CaF2 (Fm-3m, at 589 nm, fluorite, red synthetic stone, probably doped) | measured | refractive index 1.43
CaBa(CO3)2 (at 589 nm, alstonite, least principal value) | measured | refractive index 1.525
CaO (at 589 nm, lime) | measured | refractive index 1.83
Li2B4O7 (at 2325.42 nm, along c, 298 K) | measured | refractive index 1.5228
Cr (at 10000 nm) | measured | refractive index 11
AgGaSe2 (at 1064 nm, along c, 298 K) | measured | refractive index 2.6792
K2Cu(SO4)2(H2O)6 (at 589 nm, Tutton's salt, least principal value) | measured | refractive index 1.4836
KH2AsO4 (zero applied field, in the basal plane) | measured | refractive index 1.57